Measured properties

| composition | formation enthalpy [kJ/mol], experimental |
|---|---|
| TiC (Fm-3m, NaCl type) | -184 |
| K2O4 (298.15 K) | -561 |